- Rh1.6Co0.4MnSn (Fm-3m, L2_1 Heusler): unit cell (lab-measured) a = 6.204 Å
- PbI2 (P-3m1, CdI2 type): unit cell (lab-measured) a = 4.6 Å
- AlSb (zincblende): unit cell (lab-measured) a = 6.135 Å
- ThOTe (P4/nmm, PbFCl type): unit cell (lab-measured) a = 4.12 Å, c = 7.56 Å
- ZrV2 (Fd-3m, Cu2Mg type): unit cell (lab-measured) a = 7.445 Å
- CuClLaNb2O7 (orthorhombic 2a x 2b x c superstructure, 2 K): unit cell (lab-measured) a = 7.756 Å, b = 7.751 Å, c = 11.714 Å
- Dy5Ir4Si10 (P4/mbm, Sc5Co4Si10 type): unit cell (lab-measured) a = 12.569 Å, c = 4.227 Å
- Mg3Si4O10(OH)2 (talc, monoclinic): unit cell (lab-measured) a = 5.287 Å, b = 9.158 Å, c = 18.95 Å
- KBaTiNbO6 (perovskite, cubic or pseudocubic cell): unit cell (lab-measured) a = 4.016 Å
- Fe (γ (fcc), 1189 K): unit cell (lab-measured) a = 3.647 Å
- Th (Im-3m, β, bcc, phase stable above 1360 C): unit cell (lab-measured) a = 4.12 Å
- La1.95Sr0.05CuO4 (I4/mmm, ceramic, K2NiF4 type, oxygen deficient, annealed in inert gas, nominal composition): unit cell (lab-measured) a = 3.79 Å, c = 13.299 Å
- MnPd (powder, 293 K): unit cell (lab-measured) a = 4.07 Å, c = 3.587 Å
- Zr0.87Ce0.13O2 (polycrystal, monoclinic, nominal composition, coexisting with tetragonal phase, 298 K): unit cell (lab-measured) a = 5.193 Å, b = 5.225 Å, c = 5.38 Å
- Er5Co6Sn18 (I41/acd, Sn1-xErxEr4Rh6Sn18 type): unit cell (lab-measured) a = 13.531 Å, c = 26.997 Å
- YRh5: unit cell (lab-measured) a = 5.141 Å, c = 4.294 Å